HgCl | measured | melting point 500 °C
Mg24Y5 (I-43m, αMn type, incongruent, peritectic) | measured | melting point 605 °C
Se (trigonal) | measured | melting point 219 °C
CrCl3 (hexagonal) | measured | melting point 1150 °C
Nd2O3 | measured | melting point 2320 °C
O2 (solid) | measured | melting point -219 °C
K2Mg6(Al2Si6O20)F4 (fluorophlogopite) | measured | melting point 1390 °C
MgO | measured | melting point 2830 °C